Values from experiment

formula	melting point (measured) [°C]
ReCl5	261
CdGa3NdSe7 (tetragonal)	972